Reported measurements

Researchers measured (NPF2)5 (cyclic pentamer) and found that its melting point is -50 °C.

Researchers measured SiFCl3 and found that its melting point is -120.8 °C.

Researchers measured NaCN (Fm-3m, B1) and found that its melting point is 563.7 °C.

When LiLuF4 (I41/a, scheelite) is measured, the melting point is 794 °C.